CdS (at 10600 nm, hexagonal, r42) by measurement -> Pockels coefficient 1.7 pm/V
InP (at 1060 nm, Fe-doped) by measurement -> Pockels coefficient 1.45 pm/V
LiNbO3 (R3c, at 633 nm, lithium niobate type, r33, clamped) by measurement -> Pockels coefficient 30.8 pm/V
CdSe (at 3390 nm, r13) by measurement -> Pockels coefficient 1.8 pm/V